| composition | indentation hardness [GPa], experimental |
|---|---|
| ZrC0.6 (Fm-3m, NaCl type) | 18 |